| compound | bond length [Å], measured |
|---|---|
| Tm2S3 (R-3c, α-corundum type, for Tm-S) | 2.66 |
| UAl8Cu4 (I4/mmm, CeMn4Al8 type, for U-Cu) | 3.351 |
| FeF3 (for Fe-F) | 1.925 |
| PrBa2Cu3O7 (orthorhombic, Ba-O(4) bond, for Ba-O) | 2.8661 |